compound & method & monoclinic angle β [°] \\
\hline
Ca6Cu3(SO4)3(OH)12(H2O)2 (vonbezingite) & experiment & 109 \\
FClO2 (solid, tentative monoclinic indexing, Z = 4, 77 K) & experiment & 96 \\
K2P2O5F2 & experiment & 91 \\
KFe2(PO4)2(OH)(H2O)3 (leucophosphite, P21/n setting) & experiment & 102 \\
Na3Mg(PO4)(CO3) (bradleyite) & experiment & 90 \\
K6Cu2B4P8O28(OH)6 (monoclinic) & experiment & 112 \\
K0.9Mn0.1Mg3Si3FeO10(OH)2 (phlogopite) & experiment & 100 \\
Y2FeBe2Si2O10 (gadolinite, synthetic) & experiment & 90 \\
LiAlSi4O10 (petalite) & experiment & 113 \\
Mn4Mg(AsO4)2(OH)4(H2O)4 (akrochordite) & experiment & 99 \\
Nb31O77F (monoclinic) & experiment & 92 \\
CdY4S7 (Y5S7 type) & experiment & 106 \\
PrP5O14 (type I) & experiment & 90 \\
Pb5CuCl4(SeO3)4 (sarrabusite) & experiment & 102 \\
Cd2Mn3O8 (Mn5O8 type) & experiment & 109 \\
(NH4)3B15O20(OH)8(H2O)4 (ammonioborite) & experiment & 94 \\
Gd12Br17C6 & experiment & 90 \\
Cd(NH4)NaP2O7(H2O)3 & experiment & 104 \\
Y(OH)2Cl (1s monoclinic) & experiment & 107 \\
MgY4S7 (Y5S7 type) & experiment & 105 \\
Na2Ca(SO4)2 (glauberite) & experiment & 112 \\
AgSbS2 (miargyrite) & experiment & 98 \\
UO2(H2PO4)2(H2O)3 & experiment & 114 \\
Gd6Cl5C3 & experiment & 128 \\